Reported measurements

Task: give the experimental result for Mg5Hg3 (298 K).
Answer: formation enthalpy -217 kJ/mol

Q: What formation enthalpy has been measured for CdCl2(H2O)2.5 (298 K)?
A: -1130 kJ/mol.

Q: What formation enthalpy has been measured for Cr2O3 (escolaite, 298.15 K)?
A: -1140 kJ/mol.

Task: give the experimental result for UOFOH (298.15 K).
Answer: formation enthalpy -1430 kJ/mol

Task: give the experimental result for SnCl2.
Answer: formation enthalpy -344 kJ/mol

Task: give the experimental result for HfO2 (298 K).
Answer: formation enthalpy -1120 kJ/mol

Q: What formation enthalpy has been measured for ZrO0.333 (298 K)?
A: -195 kJ/mol.

Task: give the experimental result for CdSeO3 (amorphous, 298.15 K).
Answer: formation enthalpy -575 kJ/mol

Task: give the experimental result for YC2 (reduced to 298 K from high-temperature data using heat capacities, 298 K).
Answer: formation enthalpy -116 kJ/mol

Q: What formation enthalpy has been measured for FeTiO3 (ilmenite, 298 K)?
A: -1230 kJ/mol.

Q: What formation enthalpy has been measured for NaNO3 (298 K)?
A: -466 kJ/mol.

Q: What formation enthalpy has been measured for Ba3Sb2?
A: -733 kJ/mol.

Task: give the experimental result for Nd2O3.
Answer: formation enthalpy -1800 kJ/mol

Task: give the experimental result for InSb (298 K).
Answer: formation enthalpy -31 kJ/mol

Q: What formation enthalpy has been measured for Cu3SbS3 (298 K)?
A: -189 kJ/mol.

Task: give the experimental result for HgSe.
Answer: formation enthalpy -59 kJ/mol

Task: give the experimental result for MgCO3 (R-3c, magnesite, 298 K).
Answer: formation enthalpy -1100 kJ/mol

Q: What formation enthalpy has been measured for SbBr3 (orthorhombic, 293 K)?
A: -260 kJ/mol.

Q: What formation enthalpy has been measured for WO3 (298 K)?
A: -844 kJ/mol.

Task: give the experimental result for ZnSO4 (orthorhombic).
Answer: formation enthalpy -980 kJ/mol

Q: What formation enthalpy has been measured for SiO2 (α, 298 K)?
A: -910 kJ/mol.

Q: What formation enthalpy has been measured for Th(NO3)4(H2O)5 (298 K)?
A: -3010 kJ/mol.

Task: give the experimental result for Dy2O3 (cubic, 298 K).
Answer: formation enthalpy -1870 kJ/mol

Task: give the experimental result for Fe0.945O (cubic, 298 K).
Answer: formation enthalpy -263 kJ/mol